Laboratory data

## Li2Mg(NH)2 (β, primitive cubic, high-temperature phase, above 350 C)
Measured results
unit cell: a = 5.027 Å

## GaSb (cubic, 300 K)
Measured results
unit cell: a = 6.096 Å

## Fe1.6Ti0.4O3 (corundum type, ilmenite-hematite solid solution)
Measured results
unit cell: a = 5.05 Å, c = 13.85 Å

## Na2Hg3Si2S8 (tetragonal)
Measured results
unit cell: a = 8.725 Å, c = 8.972 Å

## ZrBe2 (P6/mmm, AlB2 type)
Measured results
unit cell: a = 3.82 Å, c = 3.24 Å

## LiNO3 (R-3c, G0_1 type)
Measured results
unit cell: a = 4.68 Å, c = 15.23 Å

## Cs2U4O12 (Fd-3m, γ, cubic, 973 to 1273 K)
Measured results
unit cell: a = 11.229 Å

## S8O
Measured results
unit cell: a = 13.197 Å, b = 7.973 Å, c = 8.096 Å

## Ce (Fm-3m, fcc, low-temperature, collapsed phase below -150 C)
Measured results
unit cell: a = 4.85 Å

## GeO2 (low-quartz structure, hexagonal)
Measured results
unit cell: a = 4.97 Å, c = 5.65 Å

## La3Pb0.1Ga1.6Se7 (hexagonal)
Measured results
unit cell: a = 10.559 Å, c = 6.387 Å

## TiO2 (brookite)
Measured results
unit cell: a = 9.184 Å, b = 5.447 Å

## UCu2Ge2 (I4/mmm, ThCr2Si2 type)
Measured results
unit cell: a = 4.063 Å, c = 10.229 Å

## Cr(NH3)4F2I(H2O) (trans isomer)
Measured results
unit cell: a = 5.033 Å, b = 16.333 Å, c = 5.539 Å

## TmMnO3 (orthorhombic perovskite (high-pressure phase), quenched from high pressure)
Measured results
unit cell: a = 5.23 Å, b = 5.81 Å, c = 7.32 Å

## BaO (Fm-3m, rock-salt (B1))
Measured results
unit cell: a = 5.534 Å

## Cs2U2O7 (α)
Measured results
unit cell: a = 14.528 Å, b = 4.264 Å, c = 7.605 Å

## Pb6Al(BO3)2OF7
Measured results
unit cell: a = 11.649 Å, b = 18.3 Å, c = 6.394 Å

## MnSn2 (I4/mcm, CuAl2 type)
Measured results
unit cell: a = 6.66 Å, c = 5.44 Å

## MoO3 (orthorhombic)
Measured results
unit cell: b = 13.8 Å, c = 3.7 Å

## Cu2O (Pn-3m, cubic)
Measured results
unit cell: a = 4.2 Å

## NaMnPO4 (natrophilite)
Measured results
unit cell: a = 10.523 Å, b = 4.987 Å, c = 6.312 Å

## SnCl2 (orthorhombic)
Measured results
unit cell: a = 7.79 Å, b = 9.2 Å, c = 4.41 Å

## Ba2Al4Si6O20(H2O)8 (edingtonite)
Measured results
unit cell: a = 9.56 Å, b = 9.68 Å, c = 6.53 Å

## Sn2OF2 (A112/m setting, unique axis c)
Measured results
unit cell: a = 5.07 Å, b = 9.3 Å, c = 8.08 Å

## PrAl3(BO3)4 (R32, huntite)
Measured results
unit cell: a = 9.357 Å, c = 7.312 Å

## LaCrO3 (perovskite)
Measured results
unit cell: a = 3.874 Å

## Ag2Se1.01 (powder, β, orthorhombic, nominal composition, as milled)
Measured results
unit cell: a = 4.335 Å, b = 7.067 Å, c = 7.772 Å

## NdRhIn (P-62m, Fe2P type)
Measured results
unit cell: a = 7.534 Å, c = 4.028 Å

## CuZn (Pm-3m, β' (B2), stable below about 450 °C)
Measured results
unit cell: a = 2.959 Å

## Pb2Ca8(PO4)6(OH)2 (P63/m, apatite)
Measured results
unit cell: a = 9.521 Å, c = 6.976 Å

## NiTe2 (P-3m1, powder, CdI2 type, second preparation)
Measured results
unit cell: a = 3.89 Å, c = 5.286 Å